The conduction band of Ba₃GeS₅ lies 3.0 eV above its valence band.

AgAsS₂ is a semiconductor whose band gap is 2.08 eV.